Reported measurements

Researchers measured Cu (wrought metal, 293 K) and found that its resistivity is 1.67 μΩ cm.
When Cr7C3 (293 K) is measured, the resistivity is 107 μΩ cm.
When Cu (293 K) is measured, the resistivity is 1.699 μΩ cm.
Researchers measured Al0.9889Mg0.0111 (400 K) and found that its resistivity is 4.39 μΩ cm.